- Ni: elastic constant C11 (measured) 261 GPa